Ba3MgNb2O9 (ceramic, microwave frequency) | measured | static permittivity 31